[experimental] ZnSe (at 3000 nm, cubic): refractive index = 2.44
[experimental] FePO4(H2O)2 (at 589 nm, strengite, middle principal value): refractive index = 1.719
[experimental] BaTiO3 (at 1064 nm, tetragonal, in the basal plane, 298 K): refractive index = 2.338
[experimental] HgSO4 (at 589 nm, middle principal value): refractive index = 1.81
[experimental] GaAs (below the absorption edge): refractive index = 3.6
[experimental] KFe3(SO4)2(OH)6 (at 589 nm, jarosite, greatest principal value): refractive index = 1.82
[experimental] Fe2TiO5 (at 671 nm, pseudobrookite, Li light, greatest principal value): refractive index = 2.42
[experimental] ZnO (at 450 nm, in the basal plane, 298 K): refractive index = 2.1058
[experimental] FeAl2(SO4)4(H2O)22 (P2/m, at 589 nm, halotrichite, least principal value): refractive index = 1.48
[experimental] Ca3Cu5Si9O26 (C2/c, at 589 nm, liebauite, middle principal value): refractive index = 1.723
[experimental] TiO2 (P42/mnm, rutile, larger of the two principal indices): refractive index = 2.9
[experimental] Rb2Ni(SO4)2(H2O)6 (at 431 nm, greatest principal value): refractive index = 1.5165
[experimental] CaSiO3 (P-1, at 589 nm, α, greatest principal value): refractive index = 1.6325
[experimental] PbO2 (at 671 nm, plattnerite, in the basal plane): refractive index = 2.3
[experimental] Na2K8(SO4)5 (at 589 nm, along c): refractive index = 1.5
[experimental] C (Fd-3m, at 686.7 nm, diamond): refractive index = 2.407
[experimental] AlSb: refractive index = 3.4
[experimental] CsI (emission peak 550 nm): refractive index = 1.79
[experimental] Zn3AgInS5 (at 1064 nm, along c, 298 K): refractive index = 2.34
[experimental] Na2CO3(H2O)10 (at 589 nm, natron, least principal value): refractive index = 1.41
[experimental] Y2S3 (at 589 nm): refractive index = 2.61
[experimental] KH2PO4 (at 750 nm, tetragonal, in the basal plane): refractive index = 1.503
[experimental] (NH4)2HPO4 (at 589 nm, greatest principal value): refractive index = 1.582
[experimental] Ca12Al2Si18O51(H2O)18 (at 589 nm, tacharanite, single value): refractive index = 1.54